Experiments find that PdGeS3 (monoclinic) has a unit cell of a = 14.217 Å, b = 3.452 Å, c = 9.079 Å.
Experiments find that NaSH (Fm-3m, rock-salt) has a unit cell of a = 6.06 Å.
Experiments find that Sr3Ir2O7 (orthorhombic Bbca) has a unit cell of a = 5.522 Å, b = 5.521 Å, c = 20.917 Å.
Experiments find that Co3V2O8 (orthorhombic) has a unit cell of a = 6.03 Å, b = 11.486 Å, c = 8.312 Å.
Experiments find that NH4HSO4 (monoclinic, ferroelectric Pc, 243 K) has a unit cell of a = 14.26 Å, b = 4.62 Å, c = 14.8 Å.
Experiment gives Ac2S3 (cubic Ce2S3 type) a unit cell of a = 8.97 Å.
Experiment gives Dy6Ni2.2Ga1.8 (I4/mcm, Y3Rh2 type) a unit cell of a = 11.47 Å, c = 24.56 Å.
Experiment gives HgBa2Ca2Cu3O8 (1223) a unit cell of a = 3.856 Å, c = 15.856 Å.
Experiments find that LiIO3 has a unit cell of a = 5.481 Å.
Experiments find that Rb3P11 (Fm-3m, plastic, cF56, 293 K) has a unit cell of a = 11.592 Å.
Experiment gives PuMnO3 (perovskite, pseudocubic cell) a unit cell of a = 3.86 Å.
Experiments find that AlF3(H2O) (Pm-3m, cubic) has a unit cell of a = 3.61 Å.
Experiment gives Pb6Bi2S9 (heyrovskyite) a unit cell of b = 31.56 Å.
Experiments find that Ba8NiZn6.6Ge38.4 (Pm-3n, type-I clathrate, 298 K) has a unit cell of a = 10.75 Å.
Experiment gives Mg3Al2(SiO4)3 (pyrope) a unit cell of a = 11.459 Å.
Experiment gives AgBiSe2 (high-temperature, 298 K) a unit cell of a = 5.82 Å.
Experiments find that Ba4Zn2Fe36O60 (U-type hexagonal ferrite) has a unit cell of a = 5.88 Å, c = 113.2 Å.
Experiment gives Sr6Ti7Nb9O42 (hexagonal) a unit cell of a = 8.999 Å, c = 11.512 Å.
Experiment gives Li2Te (Fm-3m, CaF2 type) a unit cell of a = 6.47 Å.
Experiments find that PuOBr has a unit cell of a = 4.014 Å, c = 7.556 Å.
Experiments find that Cu3Ge (ε) has a unit cell of a = 4.168 Å, c = 5.001 Å.
Experiment gives FeSi2 (orthorhombic) a unit cell of a = 9.863 Å, b = 7.791 Å, c = 7.833 Å.
Experiment gives Zn0.6Ge0.4Mn2O4 (spinel) a unit cell of a = 8.5 Å.
Experiments find that EuH2 (orthorhombic) has a unit cell of a = 6.254 Å, b = 3.806 Å, c = 7.212 Å.